{"formula": "CrH4P2O6(H2O) (high-spin Cr(II), for Cr, 298 K)", "source": "experimental", "effective paramagnetic moment [μB]": 4.91}
{"formula": "CeNi5 (Haucke phase, for Ce)", "source": "experimental", "effective paramagnetic moment [μB]": 2.65}
{"formula": "Rh2MnPb (Fm-3m, L2_1, per formula unit, one Mn, for Mn)", "source": "experimental", "effective paramagnetic moment [μB]": 4.49}
{"formula": "Fe0.1Co0.9Sb3 (skutterudite, nominal Fe content, for Fe)", "source": "experimental", "effective paramagnetic moment [μB]": 1.7}
{"formula": "NpSb (NaCl type, approximate, for Np)", "source": "experimental", "effective paramagnetic moment [μB]": 2.3}
{"formula": "MnAs (P63/mmc, NiAs type, approximate, for Mn)", "source": "experimental", "effective paramagnetic moment [μB]": 4.9}
{"formula": "Co2PO4F (Curie-Weiss fit above about 100 K, for Co)", "source": "experimental", "effective paramagnetic moment [μB]": 5.1}
{"formula": "Fe0.780Al0.220 (for Fe, 1350 to 1500 K)", "source": "experimental", "effective paramagnetic moment [μB]": 3.39}
{"formula": "Nd2Se3 (for Nd)", "source": "experimental", "effective paramagnetic moment [μB]": 3.58}
{"formula": "ZnV2O4 (Fd-3m, cubic, for V)", "source": "experimental", "effective paramagnetic moment [μB]": 2.18}
{"formula": "UGaCo (polycrystal, per formula unit, modified Curie-Weiss fit, for U)", "source": "experimental", "effective paramagnetic moment [μB]": 1.9}
{"formula": "Cu3(CN)4(NH3)3 (per Cu(II) atom, one of three Cu, for Cu)", "source": "experimental", "effective paramagnetic moment [μB]": 1.78}